Laboratory data

In the laboratory, Al0.14Ga0.86As (GaAs-like mode) shows a zone-centre LO phonon of 285.7 cm⁻¹.
According to lab measurements, Ge (Fd-3m, diamond, 290 K) has a zone-centre LO phonon of 298 cm⁻¹.
According to lab measurements, GaN (film, E1, in the basal plane) has a zone-centre LO phonon of 742.2 cm⁻¹.
According to lab measurements, GaAs (film, RF-sputtered film on GaAs (001), possibly poorly crystalline, 298 K) has a zone-centre LO phonon of 291 cm⁻¹.
In the laboratory, GaN (P63mc, film, wurtzite, A1(LO), 1.2 um film on (0001) sapphire, along c, 298 K) shows a zone-centre LO phonon of 735 cm⁻¹.
In the laboratory, BP (298 K) shows a zone-centre LO phonon of 830 cm⁻¹.
According to lab measurements, CdS (P63mc, wurtzite, E1 (E perpendicular to c)) has a zone-centre LO phonon of 305 cm⁻¹.
According to lab measurements, GaAs has a zone-centre LO phonon of 280 cm⁻¹.